KI (Fm-3m, rock salt) by measurement -> zone-centre LO phonon 141 cm⁻¹
GaN (P63mc, film, wurtzite, E1, film on sapphire) by measurement -> zone-centre LO phonon 745 cm⁻¹
ZnO (P63mc, film, wurtzite, E1, five-layer nanocrystalline film) by measurement -> zone-centre LO phonon 587.82 cm⁻¹
GaSb (cubic, 298 K) by measurement -> zone-centre LO phonon 232.6 cm⁻¹
KBr (film, thin film on brass, 60° incidence, p-polarised) by measurement -> zone-centre LO phonon 162 cm⁻¹
GaN (P63mc, wurtzite, 298 K) by measurement -> zone-centre LO phonon 735 cm⁻¹
CdTe (F-43m, zincblende, 1.2 K) by measurement -> zone-centre LO phonon 170 cm⁻¹
ZnO (P63mc, film, wurtzite, E1) by measurement -> zone-centre LO phonon 589 cm⁻¹
GaAs (F-43m, zincblende, 296 K) by measurement -> zone-centre LO phonon 291.5 cm⁻¹
ZnO (film, A1) by measurement -> zone-centre LO phonon 572 cm⁻¹
SiC (F-43m, zincblende) by measurement -> zone-centre LO phonon 972 cm⁻¹
KCl (at 5 K or lower, 5 K) by measurement -> zone-centre LO phonon 212 cm⁻¹
ZnO (P63mc, wurtzite, E1, bulk sample) by measurement -> zone-centre LO phonon 583 cm⁻¹
AlSb by measurement -> zone-centre LO phonon 344 cm⁻¹
ZnO (A1) by measurement -> zone-centre LO phonon 574 cm⁻¹
Ge (298 K) by measurement -> zone-centre LO phonon 300 cm⁻¹
InSb by measurement -> zone-centre LO phonon 190.4 cm⁻¹
AlN (A1, 298 K) by measurement -> zone-centre LO phonon 893 cm⁻¹
KCl by measurement -> zone-centre LO phonon 216 cm⁻¹
C by measurement -> zone-centre LO phonon 1332 cm⁻¹
BaO by measurement -> zone-centre LO phonon 440 cm⁻¹
CdTe (film, 298 K) by measurement -> zone-centre LO phonon 170 cm⁻¹
AlN (film, h-AlN, A1, nanocrystalline film deposited at 800 C) by measurement -> zone-centre LO phonon 890 cm⁻¹
Al0.44Ga0.56As (GaAs-like mode) by measurement -> zone-centre LO phonon 273.7 cm⁻¹